## SiO2 (amorphous, film, vapor phase deposited)
Experimental results
breakdown field: 3 MV/cm